Experimental results

composition & method & microindentation hardness [kgf/mm²] \\
\hline
TaC (50 g load, 293 K) & experiment & 1780 \\
Cu6Sn5 (film, eta, electrodeposited, 40 wt% Cu) & experiment & 374 \\
CrN & experiment & 1080 \\
ZrN & experiment & 1988 \\
MnSe (Fm-3m, NaCl type) & experiment & 83 \\
Si (Fd-3m, (100) face, diamond, bulk value) & experiment & 1228 \\
Ni2Al3 & experiment & 720 \\
NbN (cubic) & experiment & 1396 \\
CeSi (load 40-100 g) & experiment & 628 \\
Ti5Si3 (P63/mcm) & experiment & 986 \\
Ni3B (load 50 g) & experiment & 1145 \\
TiN0.6 (Fm-3m, B1, 50 g load) & experiment & 1200 \\
U (polycrystal, hot rolled, before irradiation) & experiment & 351 \\
NbB & experiment & 2195 \\
HfB2 (30 g load) & experiment & 2900 \\
ZrB2 (hexagonal) & experiment & 2250 \\
Fe2Ta & experiment & 1140 \\
ZrC & experiment & 2090 \\
YGe2 & experiment & 540 \\
Nb2N (hexagonal) & experiment & 1720 \\
NbGe2 (polycrystal, hot-pressed) & experiment & 745 \\
HfB2 (P6/mmm, AlB2 type) & experiment & 2900 \\
GdB6 & experiment & 1850 \\
Ti5Si3 (ceramic, hexagonal, 100 g load, hot-pressed) & experiment & 986 \\